Measured properties

Experiment gives CsBr (polycrystal, cubic, polycrystal average from single-crystal data, 293 K) a shear modulus of 8.8 GPa. Experiments find that VC0.88 (Fm-3m, B1, 300 K) has a shear modulus of 197 GPa.